formula, source, electron mobility [cm²/(V s)]
"YB6 (ceramic, hot-pressed, zero porosity, single-band model, Hall, 298 K)", lab-measured, 11.4
"SiC (P63mc, 6H, approximate, along c)", lab-measured, 100
"CdO (polycrystal, 1.1e+19 carriers per cm³, cold-pressed, Hall, 300 K)", lab-measured, 180
"AlAs0.08Sb0.92 (film, 5.2e+16 carriers per cm³, n-type, Te-doped, MBE, Hall, 300 K)", lab-measured, 910